Measurements on N (P63/mmc, β, solid nitrogen, below -210.00 C) yield a unit cell of a = 4.05 Å, c = 6.604 Å.
By experiment, one obtains for NaCl (from 2d of (200)) a unit cell of a = 5.64 Å.
Measurements on Ca2Al(PO4)2OH (bearthite, monoclinic) yield a unit cell of a = 7.228 Å.
By experiment, one obtains for Fe4N (polycrystal, γ', polycrystalline film on Si) a unit cell of a = 3.796 Å.
Measurements on CrSi2 (P6222, C40 type, 298 K) yield a unit cell of c = 6.364 Å.
Measurements on Th0.98Se (Fm-3m, NaCl type) yield a unit cell of a = 5.879 Å.
By experiment, one obtains for GaSe (R3m, γ (3R)) a unit cell of a = 3.755 Å, c = 23.91 Å.
Measurements on CdGa3InSe7 (tetragonal) yield a unit cell of a = 9.36 Å, c = 6.25 Å.
Measurements on Nd2BaCu3O7 (orthorhombic Nd213, high-temperature modification, subcell value, true c is doubled; in air, oxygen content approximate, 1273 K) yield a unit cell of c = 11.734 Å.
Measurements on LaNi5H0.15 (P6/mmm) yield a unit cell of a = 5.025 Å, c = 3.988 Å.
Measurements on SrGeOS2 (orthorhombic) yield a unit cell of a = 4.662 Å.
By experiment, one obtains for YBa2Cu3O6.85 (orthorhombic) a unit cell of a = 3.828 Å, b = 3.89 Å, c = 11.694 Å.
Measurements on Zr (ω, hP2, metastable, decompressed) yield a unit cell of c = 3.109 Å.
Measurements on KBF4 (NaCl type (radical centres), high-temperature form) yield a unit cell of a = 7.26 Å.
Measurements on YCo5 (P6/mmm, CaCu5 type) yield a unit cell of a = 4.94 Å, c = 3.98 Å.
Measurements on O (simple cubic) yield a unit cell of a = 6.83 Å.